Values from experiment

Experiments find that Mn (273 K) has a heat capacity of 25.76 J/(mol K).
Experiments find that Th (293 K) has a heat capacity of 26.8 J/(mol K).
Experiments find that S (monoclinic) has a heat capacity of 25.9 J/(mol K).
Experiment gives AlN (298 K) a heat capacity of 32.08 J/(mol K).
Experiments find that AuPb2 (298 K) has a heat capacity of 84 J/(mol K).
Experiments find that CaF2 has a heat capacity of 68.7 J/(mol K).
Experiment gives Er (hexagonal) a heat capacity of 28.12 J/(mol K).
Experiments find that Be (mean over the range, 273 to 373 K) has a heat capacity of 16.7 J/(mol K).
Experiment gives NH4Cl (solid, 293 K) a heat capacity of 85.08 J/(mol K).
Experiments find that Pb3O4 (298.15 K) has a heat capacity of 146.7 J/(mol K).
Experiment gives U0.8Pu0.2N (300 K) a heat capacity of 48.34 J/(mol K).
Experiment gives Na (273 K) a heat capacity of 27.82 J/(mol K).
Experiment gives C (graphite, pyrolytic, graphitized at 2910 C, 293 K) a heat capacity of 8.44 J/(mol K).
Experiment gives GdCl3(H2O)6 (298.15 K) a heat capacity of 354.1 J/(mol K).
Experiment gives PdCl2 (298.15 K) a heat capacity of 75.3 J/(mol K).
Experiments find that Sb4O6 (cubic, 298 K) has a heat capacity of 209.34 J/(mol K).
Experiments find that U3O7 (α, sample contained UO2 impurity, 298.15 K) has a heat capacity of 214.3 J/(mol K).
Experiments find that ZrB2 (298 K) has a heat capacity of 48.6 J/(mol K).
Experiment gives SrO (298 K) a heat capacity of 45.241 J/(mol K).
Experiment gives WC (P-6m2, 298 K) a heat capacity of 35.4 J/(mol K).
Experiments find that Na2S2O3(H2O)5 (298 K) has a heat capacity of 360.5 J/(mol K).
Experiments find that Sb (rhombohedral, 298 K) has a heat capacity of 25.6 J/(mol K).
Experiments find that Zr (273 K) has a heat capacity of 24.9 J/(mol K).
Experiment gives SiO2 (cristobalite α) a heat capacity of 44.95 J/(mol K).